[lab-measured] SnCl2 (298 K): cohesive energy = 217 kcal/mol
[lab-measured] Ca (sublimation enthalpy at 25 C to monatomic gas, 298 K): cohesive energy = 42.1 kcal/mol
[lab-measured] CdTe: cohesive energy = 97 kcal/mol
[lab-measured] Sr (Fm-3m, ccp, enthalpy of atomization, 298 K): cohesive energy = 39.1 kcal/mol
[lab-measured] Mn (enthalpy of atomisation at 298 K, 298.15 K): cohesive energy = 67.1 kcal/mol
[lab-measured] Er (hcp, heat of sublimation at 25 C, 298 K): cohesive energy = 75.79 kcal/mol
[lab-measured] AgCl (Fm-3m, NaCl type): cohesive energy = 127.5 kcal/mol
[lab-measured] Li2Se (298 K): cohesive energy = 224 kcal/mol
[lab-measured] CuBr2 (298 K): cohesive energy = 169 kcal/mol
[lab-measured] P (white, atomisation enthalpy at 300 K, 300 K): cohesive energy = 75 kcal/mol
[lab-measured] SnCl2 (atomization energy from thermochemical data): cohesive energy = 207.9 kcal/mol
[lab-measured] BaCl2 (Pnma, PbCl2 type): cohesive energy = 305.5 kcal/mol
[lab-measured] Gd (heat of vaporization at 298 K, 298 K): cohesive energy = 95.3 kcal/mol
[lab-measured] Al (0 K): cohesive energy = 76.9 kcal/mol
[lab-measured] Sc (heat of atomisation): cohesive energy = 91 kcal/mol
[lab-measured] Th (sublimation enthalpy at 298 K, 298 K): cohesive energy = 142.6 kcal/mol
[lab-measured] Al2O3 (R-3c, corundum): cohesive energy = 731 kcal/mol
[lab-measured] Ni (latent heat of vaporization): cohesive energy = 98.1 kcal/mol
[lab-measured] Pt (enthalpy of sublimation at 298 K, 298 K): cohesive energy = 135.3 kcal/mol
[lab-measured] Al: cohesive energy = 74 kcal/mol
[lab-measured] Co (enthalpy of atomization): cohesive energy = 101.6 kcal/mol
[lab-measured] Yb (heat of vaporization at 0 K, 0 K): cohesive energy = 36.5 kcal/mol
[lab-measured] Pb (enthalpy of formation of gaseous atoms at 298 K, 298 K): cohesive energy = 46.6 kcal/mol
[lab-measured] Cr (heat of atomization, 300 K): cohesive energy = 95 kcal/mol
[lab-measured] C (graphite, enthalpy of atomisation at 0 K, 0 K): cohesive energy = 169.6 kcal/mol
[lab-measured] Ga (heat of sublimation, 298 K): cohesive energy = 66 kcal/mol
[lab-measured] In (tabulated as atomization energy of the element): cohesive energy = 58 kcal/mol
[lab-measured] GaAs (F-43m, sphalerite, heat of atomization from formation and evaporation heats): cohesive energy = 151.7 kcal/mol
[lab-measured] Sn (I41/amd, white, enthalpy of atomisation at 0 K, 0 K): cohesive energy = 72.18 kcal/mol
[lab-measured] Te (298 K): cohesive energy = 46 kcal/mol
[lab-measured] Nd (enthalpy of atomization at 298 K, 298 K): cohesive energy = 77 kcal/mol
[lab-measured] Sn (α (grey tin), heat of sublimation): cohesive energy = 72.2 kcal/mol